Values from experiment

[experimental] MnP4 (P-1, 6L triclinic, average, P atoms with three P neighbours, for P-P): bond length = 2.232 Å